Measured properties

formula & method & density [kg/m³] \\
\hline
Ag (>99% purity) & experiment & 10500 \\
SiC (303 K) & experiment & 3150 \\
AgBr & experiment & 6470 \\
PbO2 (tetragonal, 293 K) & experiment & 9380 \\
U (773 K) & experiment & 18600 \\
PbO2 & experiment & 9380 \\
Nd2(WO4)3 (C2/c) & experiment & 7030 \\
TmSe0.32Te0.68 & experiment & 7800 \\
(ZrO2)0.98(Y2O3)0.02 (P42/nmc, tetragonal, 298 K) & experiment & 6060 \\
Ga (298 K) & experiment & 5900 \\
W0.970Re0.030 (W-3 wt% Re, 293.15 K) & experiment & 19600 \\
Mo (99.84% pure, 273.15 K) & experiment & 10200 \\
Pt (800 K) & experiment & 21100 \\
Cu (oxygen-free C10100) & experiment & 8940 \\
Sn (I41/amd, β (bct), 293 K) & experiment & 7280 \\
Mg (200 K) & experiment & 1750 \\